Laboratory data

- Ga (orthorhombic): superconducting temperature (experimental) 1.083 K
- Bi2Sr2.33Ca0.67Cu2O8 (Cccm, approximate, oxygen content 8+delta): superconducting temperature (experimental) 95 K
- Lu1.2Mo6S8 (upper end (onset) of transition range, zero pressure): superconducting temperature (experimental) 2.05 K
- Ti0.9904Fe0.0096 (mid-point of resistive transition): superconducting temperature (experimental) 2.7 K
- AlSr2Ca4Cu5O13 (tetragonal): superconducting temperature (experimental) 83 K
- YBa2(Cu0.98Ni0.02)3O7 (film, zero resistance, nominal 2 at.% Ni): superconducting temperature (experimental) 76 K
- PtGa2 (Fm-3m, CaF2 type): superconducting temperature (experimental) 1.8 K
- HgBa2Ca2Cu3O8 (oxygen content 8+delta): superconducting temperature (experimental) 134 K
- Mo6S6I2 (Chevrel phase): superconducting temperature (experimental) 14 K
- UCoGe (approximate, coexisting with ferromagnetism): superconducting temperature (experimental) 0.8 K
- Li2Pd3B (P4332): superconducting temperature (experimental) 7.2 K
- H0.05Nb0.95 (cubic bcc): superconducting temperature (experimental) 7.83 K
- V1.3Nb1.3Mo0.4Al0.5Ga0.5 (Pm-3n, A15): superconducting temperature (experimental) 9.2 K
- YRuB2 (LuRuB2 type): superconducting temperature (experimental) 7.7 K
- H0.1TaS2 (2H): superconducting temperature (experimental) 4 K
- MgB2 (polycrystal, hot shock wave synthesized, maximal value): superconducting temperature (experimental) 38.5 K
- Bi2Sr2Ca2Cu3O10 (ceramic, 2223, susceptibility reaches zero, Pb partly substituted for Bi): superconducting temperature (experimental) 108 K
- La1.83Sr0.17CuO4 (near zero field): superconducting temperature (experimental) 36.2 K
- TaNb2HfZrTi (bcc, arc melted, nominal composition): superconducting temperature (experimental) 8.1 K
- Tl2Ba2Ca0.75Y0.25Cu1.96Co0.04O8 (ceramic, Tl-2212, nominal cations): superconducting temperature (experimental) 38 K
- YBa2Cu3O7 (film, transition midpoint, 1 um film on SrTiO3): superconducting temperature (experimental) 92.4 K
- Y2O2Bi (I4/mmm, polycrystal, ThCr2Si2 type, post-oxidized then vacuum annealed, broad transition): superconducting temperature (experimental) 2 K
- U0.9Zr0.1Be13 (approximate value): superconducting temperature (experimental) 0.07 K
- CHf0.25Nb0.75 (Fm-3m, B1): superconducting temperature (experimental) 7 K